When HgNa (incongruent, approximate) is measured, the melting point is 215 °C.